NiZn (Pm-3m, β, CsCl (B2) type, high-temperature phase, near-equiatomic, not retained by quenching) | lab-measured | unit cell a = 2.914 Å
Li4W4Nb26O77 (powder, monoclinic cell) | lab-measured | unit cell a = 29.73 Å, b = 3.822 Å, c = 25.99 Å